Values from experiment

composition, source, static permittivity
"NaCl (DC, 298 K)", measured, 6.12
Bi2Se3 (in the basal plane), measured, 113
"Ca3MgNb2O9 (ceramic, at microwave frequency)", measured, 28
"PbO (P4/nmm, α-PbO litharge, tetragonal)", measured, 32
HfO2 (film), measured, 17.7
"Ca0.65La0.35Ti0.65Al0.35O3 (ceramic, orthorhombic perovskite, microwave frequency, sintered at 1480 C)", measured, 45.92
"Pb0.4Ca0.6(Mg0.3333Nb0.6667)0.99Sn0.01O3 (ceramic, at 5 GHz)", measured, 64.7
"Li2MgTi3O8 (ceramic, at 5.8 GHz, sintered at 925 C)", measured, 27
"Nb2O5 (film, anodic film)", measured, 45
"CdS (in the basal plane, 300 K)", measured, 8.28
"Ba3Zn0.3Co0.7NbTaO9 (ceramic, 1:2 ordered hexagonal perovskite, at microwave frequency, sintered at 1400 °C for 5 h)", measured, 34.5
"YHoBaCuO5 (ceramic, at 10.7 GHz)", measured, 13.9